Chromium(III) oxychloride (CrOCl) is characterized by a band gap of about 2.8 eV. It takes 0.16 eV to lift an electron across the band gap of chromium diantimonide.